Values from experiment

## Fe0.999Pt0.001Si2 (Cmce, polycrystal, 7.4e+19 carriers per cm³, β, n-type, sintered, about 95% dense, Hall, 300 K)
Measured results
electron mobility: 0.26 cm²/(V s)

## InP (film, 1.3e+17 carriers per cm³, n-type epilayer grown by CBE, Hall)
Measured results
electron mobility: 1808 cm²/(V s)